As measured, I2 (heat of atomization at 25 C, 298 K) is found to have a cohesive energy of 1.105 eV per atom.
Nb (heat of sublimation at 298 K, 298 K) was studied experimentally, and its cohesive energy equals 7.59 eV per atom.
As measured, Li (heat of vaporization at room temperature, 298 K) is found to have a cohesive energy of 1.6 eV per atom.
As measured, BaBr2 is found to have a cohesive energy of 3.97 eV per atom.
As measured, Eu is found to have a cohesive energy of 1.8 eV per atom.
Bi2O3 (monoclinic, 0 K) was studied experimentally, and its cohesive energy equals 3.573 eV per atom.
As measured, HgS (298 K) is found to have a cohesive energy of 2.04 eV per atom.
Cu (fcc) was studied experimentally, and its cohesive energy equals 3.5 eV per atom.
As measured, Nb2C (hexagonal, atomization energy from thermochemical data at 298 K, 298 K) is found to have a cohesive energy of 8.1 eV per atom.
Tl (sublimation energy at 0 K, 0 K) was studied experimentally, and its cohesive energy equals 1.87 eV per atom.
As measured, Ho (P63/mmc, hcp) is found to have a cohesive energy of 3.14 eV per atom.
Rb (Im-3m, bcc) was studied experimentally, and its cohesive energy equals 0.88 eV per atom.
As measured, VN0.4 (hexagonal, atomization enthalpy at 298 K, 298 K) is found to have a cohesive energy of 6.15 eV per atom.
Pt (fcc, sublimation energy) was studied experimentally, and its cohesive energy equals 5.77 eV per atom.
Be (sublimation enthalpy) was studied experimentally, and its cohesive energy equals 3.33 eV per atom.
As measured, CaO is found to have a cohesive energy of 5.5 eV per atom.
As measured, GaSb is found to have a cohesive energy of 2.99 eV per atom.
Fe (heat of sublimation to atoms) was studied experimentally, and its cohesive energy equals 4.1 eV per atom.
Ag (fcc) was studied experimentally, and its cohesive energy equals 2.95 eV per atom.
Mo (enthalpy of sublimation) was studied experimentally, and its cohesive energy equals 6.81 eV per atom.
As measured, Mg (0 K) is found to have a cohesive energy of 1.53 eV per atom.
As measured, NaF (Fm-3m, NaCl structure) is found to have a cohesive energy of 3.92 eV per atom.
As measured, Pu (monoclinic) is found to have a cohesive energy of 3.6 eV per atom.
La (hexagonal) was studied experimentally, and its cohesive energy equals 4.49 eV per atom.
S (0 K) was studied experimentally, and its cohesive energy equals 2.86 eV per atom.
B (rhombohedral) was studied experimentally, and its cohesive energy equals 5.77 eV per atom.
As measured, Ge (Fd-3m, diamond) is found to have a cohesive energy of 3.7 eV per atom.
AgBr was studied experimentally, and its cohesive energy equals 2.55 eV per atom.
Kr (solid, 0 K) was studied experimentally, and its cohesive energy equals 0.109 eV per atom.
As measured, Si (corrected to 0 K from 1200-1350 C data, 0 K) is found to have a cohesive energy of 4.62 eV per atom.
RbBr was studied experimentally, and its cohesive energy equals 3.05 eV per atom.
As measured, Pb (Fm-3m, fcc) is found to have a cohesive energy of 2.03 eV per atom.